Measured properties

Measurements on Al2O3 (R-3c, sapphire, average over range, in the basal plane, 300 to 1000 K) yield a linear thermal expansion coefficient of 7.5 10⁻⁶/K.

Measurements on SiO2 (quartz, along a, 298 K) yield a linear thermal expansion coefficient of 13.71 10⁻⁶/K.

Measurements on CaF2 (Fm-3m, powder, fluorite, 573 K) yield a linear thermal expansion coefficient of 22.81 10⁻⁶/K.

Measurements on ZrSiO4 (I41/amd, zircon, along c, 313 K) yield a linear thermal expansion coefficient of 4.43 10⁻⁶/K.

By experiment, one obtains for Pu0.29Am0.07Zr0.64 (approximate, high-temperature phase above about 710 C) a linear thermal expansion coefficient of 5 10⁻⁶/K.

By experiment, one obtains for CuGaS2 (tetragonal, along c) a linear thermal expansion coefficient of 6.9 10⁻⁶/K.

By experiment, one obtains for La (293 to 313 K) a linear thermal expansion coefficient of 5 10⁻⁶/K.

Measurements on BeAl2O4 (chrysoberyl, along a, 300 K) yield a linear thermal expansion coefficient of 6.6 10⁻⁶/K.

By experiment, one obtains for Al (rounded to one significant figure) a linear thermal expansion coefficient of 20 10⁻⁶/K.

By experiment, one obtains for SiC (ceramic) a linear thermal expansion coefficient of 2.5 10⁻⁶/K.

Measurements on Li (Im-3m, bcc, 295 K) yield a linear thermal expansion coefficient of 45 10⁻⁶/K.

Measurements on Fe (typical value, 298 K) yield a linear thermal expansion coefficient of 11.7 10⁻⁶/K.